Experimental results

Experiment gives BaTi4O9 (ceramic, 298 K) a linear thermal expansion coefficient of 9.4 10⁻⁶/K.
Experiments find that SiO2 (quartz) has a linear thermal expansion coefficient of 15 10⁻⁶/K.
Experiment gives MgO (powder, fine-grained sample, 293 K) a linear thermal expansion coefficient of 10.3 10⁻⁶/K.
Experiment gives Ag (fcc) a linear thermal expansion coefficient of 18.7 10⁻⁶/K.